Reported measurements

## C (diamond, natural diamond)
Lab-measured results
band gap: 5.47 eV

## InAs0.255Sb0.745 (0 K value, 0 K)
Lab-measured results
band gap: 0.18 eV

## Mg0.15Zn0.85O (P63mc, film, wurtzite, approximate value)
Lab-measured results
band gap: 3.56 eV

## GaAs (F-43m, zincblende, direct, 4 K)
Lab-measured results
band gap: 1.52 eV

## GaN (film, cubic, band-to-band emission peak, cathodoluminescence, 5.7 K)
Lab-measured results
band gap: 3.29 eV

## InSb (approximate, 77 K)
Lab-measured results
band gap: 0.23 eV

## PbTe (bulk)
Lab-measured results
band gap: 0.29 eV

## GaSb (298 K)
Lab-measured results
band gap: 0.73 eV

## InAs (F-43m, zincblende, direct, 300 K)
Lab-measured results
band gap: 0.36 eV

## GaAs (F-43m, zincblende, direct, conduction band minimum at Gamma)
Lab-measured results
band gap: 1.43 eV

## CuCrO2
Lab-measured results
band gap: 3.2 eV

## Cu2ZnGeS4 (orthorhombic)
Lab-measured results
band gap: 2.2 eV

## Yb2O3
Lab-measured results
band gap: 4.8 eV

## AlAs (F-43m, zincblende, indirect, X, 300 K)
Lab-measured results
band gap: 2.16 eV

## Si (p-type, 200 nm wires)
Lab-measured results
band gap: 1.1 eV

## ZrO2 (film, photoconductivity)
Lab-measured results
band gap: 5.4 eV

## In2O3 (Ia-3, bixbyite, direct)
Lab-measured results
band gap: 2.9 eV

## SmS (Sm 4f to conduction band, thermal)
Lab-measured results
band gap: 0.2 eV

## AlN (P63mc, film, wurtzite, epitaxial, pulsed laser deposited)
Lab-measured results
band gap: 6.1 eV

## SiC (F-43m, 3C, indirect, 300 K)
Lab-measured results
band gap: 2.36 eV

## Sb2Te3
Lab-measured results
band gap: 0.2 eV

## TiO2 (I41/amd, anatase)
Lab-measured results
band gap: 3.15 eV

## Cu2O (series limit of yellow exciton, single-photon absorption, 4.2 K)
Lab-measured results
band gap: 2.17 eV

## AlN (zinc-blende)
Lab-measured results
band gap: 5.34 eV

## PbS (200 K)
Lab-measured results
band gap: 0.37 eV

## SnO2 (tetragonal, approximate)
Lab-measured results
band gap: 3.6 eV

## Bi1.8Ga1.2SbO7 (cubic)
Lab-measured results
band gap: 2.9 eV

## AgInTe2 (indirect, absorption, 300 K)
Lab-measured results
band gap: 0.99 eV

## Hg0.557Cd0.443Te (optical absorption, 298 K)
Lab-measured results
band gap: 0.51 eV

## Fe2O3 (maghemite)
Lab-measured results
band gap: 2.03 eV

## AgInTe2 (bulk)
Lab-measured results
band gap: 1.0 eV

## Bi2Te3 (R-3m, tetradymite type, indirect)
Lab-measured results
band gap: 0.13 eV